Measurements on PbCr2S4 (hexagonal, calculated from measured lattice parameters) yield a density of 4.756 g/cm³. Measurements on MnBe2 yield a density of 4.494 g/cm³. By experiment, one obtains for Na2Co(CNS)4(H2O)8 (julienite) a density of 1.648 g/cm³. Measurements on Ag3SbS3 (R3c, pyrargyrite, specific gravity of natural mineral) yield a density of 5.85 g/cm³. By experiment, one obtains for CoB (orthorhombic) a density of 7.25 g/cm³. Measurements on Ca4Al2O7(H2O)13 yield a density of 2.02 g/cm³. By experiment, one obtains for LaN (Fm-3m, NaCl type) a density of 6.73 g/cm³. By experiment, one obtains for Cu2CdGeSe4 (I-42m, stannite, 300 K) a density of 5.707 g/cm³. Measurements on ZnSnSb2 (F-43m, sphalerite) yield a density of 5.67 g/cm³. Measurements on ZrSiO4 (metamict zircon, low zircon, heavily radiation-damaged) yield a density of 3.95 g/cm³. By experiment, one obtains for KBr (cubic, 298 K) a density of 2.749 g/cm³. Measurements on NaAlSi2O6 (jadeite, 298 K) yield a density of 3.3 g/cm³. By experiment, one obtains for Zn(HSeO3)2(H2O)4 (calculated from lattice parameters) a density of 2.665 g/cm³. Measurements on Mn1.65Fe1.305Mg0.006Ca0.039Al2Si3O12 (Ia-3d, garnet) yield a density of 4.247 g/cm³. Measurements on Ba(Yb0.5Pa0.5)O3 (perovskite-type) yield a density of 7.871 g/cm³. Measurements on Eu2GeSe4 (powder, β, monoclinic, 673 K) yield a density of 5.77 g/cm³. By experiment, one obtains for BN (F-43m, zincblende, theoretical (X-ray) density) a density of 3.489 g/cm³. Measurements on NiCl2 yield a density of 3.56 g/cm³. By experiment, one obtains for Al6(AsO4)3(OH)9(H2O)13 (P21/c, penberthycroftite, X-ray density, natural sample with minor sulfate) a density of 2.18 g/cm³. Measurements on Ca (291 K) yield a density of 1.554 g/cm³. By experiment, one obtains for Sb (R-3m, A7, 293 K) a density of 6.689 g/cm³. By experiment, one obtains for LuCl3 (given as specific gravity) a density of 3.98 g/cm³. Measurements on Ti0.8619Cr0.1381 (bcc, brine quenched) yield a density of 4.834 g/cm³. Measurements on AlPO4(H2O)2 (variscite, specific gravity) yield a density of 2.52 g/cm³. Measurements on SrSO4 (celestite, printed as specific gravity) yield a density of 3.97 g/cm³. Measurements on Ne (solid, 20 K) yield a density of 1.446 g/cm³. Measurements on Fe2O3 (maghemite) yield a density of 4.87 g/cm³. By experiment, one obtains for KPdPO4 (cubic, calculated from X-ray cell) a density of 3.5 g/cm³. By experiment, one obtains for AlN (ceramic, true specific gravity) a density of 3.26 g/cm³. Measurements on CoF3 (hexagonal crystals) yield a density of 3.88 g/cm³. Measurements on Fe79.3B12.6Si3.8C2.5Al1.1Cu0.7 (amorphous, as-quenched metallic glass, 296 K) yield a density of 7.232 g/cm³. By experiment, one obtains for Mo (at 273 or 293 K) a density of 10.2 g/cm³.